The band gap of V3Al is 0 eV, as it is metallic. VRe3 is metallic, so its band gap is 0 eV.